{"formula": "Si (substitutional diffusion, intrinsic, for B)", "source": "lab-measured", "diffusion prefactor D0 [cm²/s]": 0.76}
{"formula": "KAlSi3O8 (C2/m, orthoclase, natural Or94 grains, cylindrical diffusion model, for K, along ac plane, 873 to 1073 K)", "source": "lab-measured", "diffusion prefactor D0 [cm²/s]": 16}
{"formula": "Ag0.954Sb0.046 (for Ag)", "source": "lab-measured", "diffusion prefactor D0 [cm²/s]": 0.0056}
{"formula": "ZnTe (for Te, 948 to 1023 K)", "source": "lab-measured", "diffusion prefactor D0 [cm²/s]": 20000}
{"formula": "AgCl (for Cl)", "source": "lab-measured", "diffusion prefactor D0 [cm²/s]": 133}
{"formula": "Si (polycrystal, substitutional dopant, for Al)", "source": "lab-measured", "diffusion prefactor D0 [cm²/s]": 2.6}
{"formula": "Be (for Be, 838 to 1338 K)", "source": "lab-measured", "diffusion prefactor D0 [cm²/s]": 0.52}
{"formula": "Ti (polycrystal, β, first of two Arrhenius terms, for Ni, 1198 to 1873 K)", "source": "lab-measured", "diffusion prefactor D0 [cm²/s]": 0.0092}
{"formula": "KCl (saturation value, fully associated complexes, for Cd, 623 to 773 K)", "source": "lab-measured", "diffusion prefactor D0 [cm²/s]": 4.68e-05}
{"formula": "V (for V, 1323 to 1673 K)", "source": "lab-measured", "diffusion prefactor D0 [cm²/s]": 10}
{"formula": "ZrSiO4 (zircon, for Pb)", "source": "lab-measured", "diffusion prefactor D0 [cm²/s]": 78}
{"formula": "Cd (P63/mmc, hcp, for Cd, in the basal plane, 420 to 600 K)", "source": "lab-measured", "diffusion prefactor D0 [cm²/s]": 0.18}